Values from experiment

As measured, SiC (P63mc, 4H, transverse) is found to have an electron mass of 0.42 m_e.
CdTe (density-of-states) was studied experimentally, and its electron mass equals 0.1 m_e.
SnO2 (film, n-type, degenerate, 290 K) was studied experimentally, and its electron mass equals 0.35 m_e.
PbTe (Fm-3m, rock salt, density-of-states, per valley, 298 K) was studied experimentally, and its electron mass equals 0.05 m_e.
SnO2 (approximate value) was studied experimentally, and its electron mass equals 0.35 m_e.
As measured, InN (film, cyclotron mass, 50 K) is found to have an electron mass of 0.062 m_e.
ZnSe (F-43m, sphalerite) was studied experimentally, and its electron mass equals 0.18 m_e.
SiC (P63mc, 6H, geometric mean of M-Γ and M-K masses, in the basal plane) was studied experimentally, and its electron mass equals 0.48 m_e.
As measured, HgTe (along [111]) is found to have an electron mass of 0.028 m_e.
As measured, Si (band curvature mass of one valley, longitudinal, 298 K) is found to have an electron mass of 0.9 m_e.
PbS (low temperature, transverse) was studied experimentally, and its electron mass equals 0.1 m_e.
As measured, ZnS (density-of-states, 298 K) is found to have an electron mass of 0.34 m_e.